Reported measurements

## CdSe (wurtzite, unclamped, along c)
Measured results
static permittivity: 10.65